Experiment gives TiO (273 to 1073 K) a linear thermal expansion coefficient of 9 10⁻⁶/K.
Experiment gives W (package metallization) a linear thermal expansion coefficient of 4.7 10⁻⁶/K.
Experiment gives Zr (293 K) a linear thermal expansion coefficient of 5.8 10⁻⁶/K.
Experiment gives Cu (polycrystal, oxygen-free copper, 99.9%, typical wrought, 293 to 573 K) a linear thermal expansion coefficient of 18 10⁻⁶/K.
Experiments find that Si (293 to 1273 K) has a linear thermal expansion coefficient of 3.8 10⁻⁶/K.
Experiment gives HfMgMo1.5W1.5O12 (along a) a linear thermal expansion coefficient of -6.8 10⁻⁶/K.
Experiments find that BeO (P63mc, wurtzite, along c, 700 K) has a linear thermal expansion coefficient of 7.8 10⁻⁶/K.
Experiment gives YBaCo2O5 (double perovskite, oxygen content 5+delta) a linear thermal expansion coefficient of 16 10⁻⁶/K.
Experiments find that Te (in the basal plane, 293 K) has a linear thermal expansion coefficient of 27 10⁻⁶/K.
Experiments find that Al4.78Si1.22O9.61 (mullite, along a, 573 to 1173 K) has a linear thermal expansion coefficient of 4.1 10⁻⁶/K.
Experiment gives In a linear thermal expansion coefficient of 33 10⁻⁶/K.
Experiments find that Ti (293 to 473 K) has a linear thermal expansion coefficient of 9.2 10⁻⁶/K.
Experiments find that Y3Al5O12 has a linear thermal expansion coefficient of 6.7 10⁻⁶/K.
Experiment gives Al2O3 (R-3c, ceramic, α (corundum), 99.9% alumina, 298 to 1473 K) a linear thermal expansion coefficient of 8.3 10⁻⁶/K.
Experiments find that Cu0.632Ni0.368 (well-annealed, provisional evaluated values, 500 K) has a linear thermal expansion coefficient of 17 10⁻⁶/K.
Experiments find that SiC (ceramic, hot-pressed, 2% Al2O3 additive, Ceradyne 146A, 773 K) has a linear thermal expansion coefficient of 4 10⁻⁶/K.
Experiment gives Si3N4 (ceramic, commercial hot-pressed, nil porosity, 298 K) a linear thermal expansion coefficient of 2 10⁻⁶/K.
Experiments find that CaF2 (listed for H--doped CaF2, 205 K) has a linear thermal expansion coefficient of 16 10⁻⁶/K.
Experiment gives Ar (solid, 14 K) a linear thermal expansion coefficient of 80 10⁻⁶/K.
Experiments find that CaMoO4 (I41/a, powder, scheelite, along c, 298 to 1273 K) has a linear thermal expansion coefficient of 23 10⁻⁶/K.
Experiment gives Lu (298 K) a linear thermal expansion coefficient of 9.9 10⁻⁶/K.
Experiment gives Bi (273 K) a linear thermal expansion coefficient of 12 10⁻⁶/K.
Experiment gives (Mo0.296Nb0.704)5Si3 (I4/mcm, powder, W5Si3 type, along a, 293 to 773 K) a linear thermal expansion coefficient of 6 10⁻⁶/K.
Experiment gives BeO (ceramic, 1273 K) a linear thermal expansion coefficient of 9 10⁻⁶/K.